{"formula": "Gd2Ti2O7 (Fd-3m, pyrochlore, noncollinear, partially ordered)", "source": "lab-measured", "magnetic order": "antiferromagnetic"}
{"formula": "Fe3Th", "source": "lab-measured", "magnetic order": "ferromagnetic"}
{"formula": "Mn5Si3 (noncollinear)", "source": "lab-measured", "magnetic order": "antiferromagnetic"}
{"formula": "CdFe2O4", "source": "lab-measured", "magnetic order": "antiferromagnetic"}
{"formula": "La0.6Sr0.4MnO3 (observed at room temperature, 300 K)", "source": "lab-measured", "magnetic order": "ferromagnetic"}
{"formula": "PrRu2Ge2", "source": "lab-measured", "magnetic order": "ferromagnetic"}
{"formula": "ErPO4 (I41/amd, zircon structure)", "source": "lab-measured", "magnetic order": "antiferromagnetic"}
{"formula": "Cr2S3 (trigonal, 4.2 K)", "source": "lab-measured", "magnetic order": "antiferromagnetic"}
{"formula": "CrCl2 (metamagnet)", "source": "lab-measured", "magnetic order": "antiferromagnetic"}
{"formula": "Ag5MnAl", "source": "lab-measured", "magnetic order": "ferromagnetic"}
{"formula": "FeCl3 (R-3, helical)", "source": "lab-measured", "magnetic order": "antiferromagnetic"}
{"formula": "Ni52Mn12.5Fe12.5Ga23 (martensite, 90 K)", "source": "lab-measured", "magnetic order": "ferromagnetic"}